Reported measurements

[experimental] Fe0.95O (cubic, Hill average from single-crystal moduli, 298 K): shear modulus = 46.8 GPa
[experimental] TiO2 (P42/mnm, rutile): shear modulus = 108.1 GPa
[experimental] Li (Im-3m, β (bcc, A2)): shear modulus = 4.2 GPa
[experimental] MgO (polycrystal, cubic, polycrystal average from single-crystal data, 293 K): shear modulus = 128 GPa
[experimental] Al2O3 (R-3c, α-Al2O3, Hill average of single-crystal constants, 300 K): shear modulus = 163.32 GPa
[experimental] MgSiO3 (perovskite, Voigt-Reuss-Hill average, 298 K): shear modulus = 184.2 GPa
[experimental] Bi: shear modulus = 12.35 GPa
[experimental] Ce (polycrystal, 298 K): shear modulus = 11.7 GPa
[experimental] Ti (P63/mmc, polycrystal, α, hcp, untextured, 298 K): shear modulus = 42 GPa
[experimental] Sc2O3 (cubic, 1923 K): shear modulus = 83 GPa
[experimental] Ni (298 K): shear modulus = 77.7 GPa
[experimental] Al (polycrystal): shear modulus = 26.7 GPa
[experimental] Au: shear modulus = 27.9 GPa
[experimental] Ti3SiC2: shear modulus = 133 GPa
[experimental] Ca5(PO4)3OH (hydroxyapatite, synthetic): shear modulus = 45.5 GPa
[experimental] B4C (ceramic, sintered and HIPed, porosity below 0.5%, 22.5 mass% C (slight carbon excess)): shear modulus = 183 GPa